Experimental results

## W (bcc, 293 K)
Lab-measured results
density: 19.27 g/cm³

## CaSO4 (anhydrite, 298 K)
Lab-measured results
density: 2.964 g/cm³

## H2O (P63/mmc, ice Ih)
Lab-measured results
density: 0.926 g/cm³

## DyMn2O5 (Pbam)
Lab-measured results
density: 6.7 g/cm³

## As2S3 (P21/c, orpiment)
Lab-measured results
density: 3.46 g/cm³

## VC
Lab-measured results
density: 5.71 g/cm³

## Be2(OH)BO3 (orthorhombic)
Lab-measured results
density: 2.35 g/cm³

## Gd2S3
Lab-measured results
density: 6.15 g/cm³